Laboratory data

In the laboratory, CoFe2O4 (Fd-3m, spinel, 300 K) shows a saturation magnetisation of 0.5 T.
In the laboratory, CoFe2O4 (Fd-3m, film, spinel, PLD film on MgO (100), grown at 800 °C) shows a saturation magnetisation of 0.537 T.
In the laboratory, Fe (Im-3m, alpha (bcc), 99.99% purity, saturation induction, 298 K) shows a saturation magnetisation of 2.158 T.
In the laboratory, Y2.4Eu0.6Ga1.2Fe3.8O12 shows a saturation magnetisation of 0.0196 T.
In the laboratory, Co66Fe4Ni1B14Si15 (amorphous, metallic glass, saturation induction) shows a saturation magnetisation of 0.55 T.
According to lab measurements, Fe81Co9Zr10 (amorphous) has a saturation magnetisation of 1.2 T.
According to lab measurements, Fe (77 K) has a saturation magnetisation of 2.18 T.
According to lab measurements, Ni (film, fcc, 900 Å thick film, 298 K) has a saturation magnetisation of 0.56 T.
According to lab measurements, Fe3O4 (Fd-3m, film, inverse spinel, typical value, evaporated or sputtered) has a saturation magnetisation of 0.503 T.
In the laboratory, BaFe18O27 (0 K) shows a saturation magnetisation of 0.653 T.
According to lab measurements, Tb (extrapolated to 0 K, 0 K) has a saturation magnetisation of 3.411 T.
According to lab measurements, Ni3Fe (fcc, 300 K) has a saturation magnetisation of 1.265 T.
In the laboratory, (MgO)57(Fe2O3)43 (nominal oxide composition, 300 K) shows a saturation magnetisation of 0.075 T.
In the laboratory, Fe (Im-3m, bcc, spontaneous, 300 K) shows a saturation magnetisation of 2.15 T.
According to lab measurements, Ni0.438Fe0.562 (polycrystal, solid solution, composition converted from nominal wt%, annealed in H2 at 1140 C) has a saturation magnetisation of 1.5 T.
In the laboratory, MnAlGe (tetragonal) shows a saturation magnetisation of 0.39 T.
In the laboratory, Ni shows a saturation magnetisation of 0.65 T.
According to lab measurements, Fe (Im-3m, α, bcc, 293 K) has a saturation magnetisation of 2.154 T.
According to lab measurements, Co17Yb2 (298 K) has a saturation magnetisation of 1.35 T.
According to lab measurements, FeCo (Permendur, nominal 50% Co 50% Fe) has a saturation magnetisation of 2.4 T.
According to lab measurements, Fe3O4 (magnetite) has a saturation magnetisation of 0.591 T.
In the laboratory, Ba3Co2Fe24O41 (Z-type, 293 K) shows a saturation magnetisation of 0.339 T.
In the laboratory, CuFe2O4 (tetragonal spinel) shows a saturation magnetisation of 0.167 T.
According to lab measurements, NiFe2O4 (saturation flux density B_sat, 298 K) has a saturation magnetisation of 0.27 T.
According to lab measurements, FeBO3 (R-3c, calcite type, weak ferromagnetic moment from canting) has a saturation magnetisation of 0.0115 T.
According to lab measurements, Ni49.0Mn30.9Ga20.1 (NM martensite) has a saturation magnetisation of 0.451 T.
In the laboratory, Fe0.909Si0.091 (composition converted from wt% Si) shows a saturation magnetisation of 1.93 T.
In the laboratory, CdCr2Se4 (Fd-3m, spinel, 4.2 K) shows a saturation magnetisation of 0.448 T.
According to lab measurements, Fe0.942Si0.058 (3 mass% Si) has a saturation magnetisation of 2.01 T.
According to lab measurements, Fe2O3 (hematite (α), approximate, weak moment of canted antiferromagnet) has a saturation magnetisation of 0.00314 T.
According to lab measurements, Co69Fe4.2Ta1.8Si8B17 (amorphous) has a saturation magnetisation of 0.78 T.
In the laboratory, CuFe2O4 (slow-cooled, 298 K) shows a saturation magnetisation of 0.17 T.